Measured properties

Researchers measured Tl3AsS4 (at 633 nm, along c) and found that its refractive index is 2.825.